Experimental results

composition	cohesive energy (measured) [eV per atom]
Li2O	4.16
MgH2	2.27